- Ca10(PO4)6(OH)2 (powder, apatite): unit cell (measured) a = 9.436 Å, c = 6.881 Å
- YIn3S6 (orthorhombic): unit cell (measured) a = 3.94 Å, b = 11.65 Å, c = 21.16 Å
- SrFe12O19 (powder, combustion-synthesised fine powder, ODH fuel): unit cell (measured) a = 5.88 Å, c = 23.22 Å
- Mg(B0.9806C0.0194)2 (polycrystal, zinc stearate doped tape, C content estimated from a axis, minor MgO): unit cell (measured) a = 3.076 Å, c = 3.528 Å
- Rh12Ga5.95Ge11.05 (defect silicide type): unit cell (measured) a = 5.68 Å
- Fe2TiO5 (pseudobrookite): unit cell (measured) a = 9.79 Å, b = 9.93 Å, c = 3.72 Å
- PbGd3Nb6Cl15O6 (Pn-3, 293 K): unit cell (measured) a = 14.009 Å
- HfC (fcc): unit cell (measured) a = 4.638 Å
- TmOOH: unit cell (measured) a = 6.015 Å, b = 3.59 Å, c = 4.25 Å
- Ba(In0.5Nb0.5)O3 ((NH4)3FeF6 type ordered perovskite): unit cell (measured) a = 8.279 Å
- Co4W27O35N35 (powder, cubic, composition from microprobe, N:O taken as 1): unit cell (measured) a = 4.176 Å
- TlSmTe2 (monoclinic): unit cell (measured) a = 8.02 Å, b = 17.68 Å, c = 4.34 Å
- Al2SiO5 (sillimanite): unit cell (measured) c = 5.8 Å
- Yb3S4 (orthorhombic Yb3S4 type): unit cell (measured) a = 12.82 Å, b = 12.95 Å, c = 3.82 Å
- Au2Na (Fd-3m, C15 (Cu2Mg type)): unit cell (measured) a = 7.79 Å
- CoAl2O4 (Fd-3m, spinel, quenched from 1473 K): unit cell (measured) a = 8.105 Å
- Y0.05Mo0.05Er0.2Bi0.7O1.575 (Fm-3m, ceramic, δ (face-centred cubic), 298 K): unit cell (measured) a = 5.499 Å
- Ca14AlSb11 (tetragonal): unit cell (measured) a = 16.676 Å
- W (bcc): unit cell (measured) a = 3.17 Å
- Si10Al4Fe2NiCrZr (tetragonal): unit cell (measured) a = 6.89 Å, c = 9.402 Å
- ReSi2 (I4/mmm, MoSi2 type, 298 K): unit cell (measured) a = 3.131 Å, c = 7.676 Å
- GaN: unit cell (measured) a = 3.191 Å
- Y2GaSbO7 (Fd-3m, pyrochlore): unit cell (measured) a = 10.18 Å
- Cu1.79S (digenite, deformed fluorite type): unit cell (measured) a = 5.569 Å